Measured properties

- PbNCa3 (Pm-3m, cubic antiperovskite): unit cell (lab-measured) a = 4.955 Å
- Pb3Sb2S6 (falkmanite, monoclinic): unit cell (lab-measured) a = 21.63 Å
- Pr (Im-3m, bcc): unit cell (lab-measured) a = 4.12 Å
- CuAlSe2 (I-42d, chalcopyrite): unit cell (lab-measured) a = 5.602 Å, c = 10.944 Å
- Cu2CdSiS4 (orthorhombic): unit cell (lab-measured) c = 6.231 Å
- Ti (α, 298 K): unit cell (lab-measured) a = 2.95 Å
- SrO (Fm-3m, rock salt, 298 K): unit cell (lab-measured) a = 5.14 Å
- Ta2B (I4/mcm, CuAl2 type, composition also given as Ta2.4B): unit cell (lab-measured) a = 5.779 Å, c = 4.864 Å
- Al75Cu10Ni15 (decagonal quasicrystal, rounded period along tenfold axis, along c): unit cell (lab-measured) c = 4 Å
- Pd (Fm-3m, fcc): unit cell (lab-measured) a = 3.9 Å
- YOs2 (P63/mmc, MgZn2 type): unit cell (lab-measured) a = 5.303 Å, c = 8.786 Å
- Pd5InAs (tetragonal): unit cell (lab-measured) a = 3.966 Å, c = 6.931 Å